Measured properties

Q: What work of adhesion has been measured for C (graphite, liquid metal, with Sn, 1373 K)?
A: 0.07 J/m².

Q: What work of adhesion has been measured for C (Fd-3m, diamond, liquid metal, with Cu, 1373 K)?
A: 0.235 J/m².